Experimental results

In (annealed, 293 K) was studied experimentally, and its Young's modulus equals 10.49 GPa. As measured, Cu0.893Ni0.107 (polycrystal, wire annealed at 700 C, 292 K) is found to have a Young's modulus of 117.2 GPa. As measured, BeO (ceramic, 99.5% beryllia, density 2.87 g/cm3) is found to have a Young's modulus of 345 GPa. As measured, MgAl2O4 (Fd-3m, ceramic, spinel, grain size 36 um, 298 K) is found to have a Young's modulus of 264 GPa. As measured, Mo2B5 (rhombohedral/hexagonal) is found to have a Young's modulus of 685 GPa. As measured, Pt0.73Ni0.27 (nominal 10% Ni, taken as weight percent; in tension) is found to have a Young's modulus of 170 GPa. As measured, C60 (Fm-3m, fcc, 298 K) is found to have a Young's modulus of 12.6 GPa. As measured, Al2O3 (R-3c, α, dense, approximate value) is found to have a Young's modulus of 400 GPa. As measured, SiC (ceramic, sintered, mean over range, 300 to 1260 K) is found to have a Young's modulus of 400 GPa. As measured, Ag (300 K) is found to have a Young's modulus of 81.4 GPa. Mo (bcc, 298 K) was studied experimentally, and its Young's modulus equals 325 GPa. As measured, NiFe2O4 (ceramic) is found to have a Young's modulus of 155 GPa. As measured, Ni (polycrystal, magnetically saturated) is found to have a Young's modulus of 222 GPa. SiC was studied experimentally, and its Young's modulus equals 468.9 GPa. C (Fd-3m, diamond, natural) was studied experimentally, and its Young's modulus equals 1040 GPa. As measured, SiC (ceramic, sintered, coarse-grained, 0.5-0.6% porosity) is found to have a Young's modulus of 410 GPa.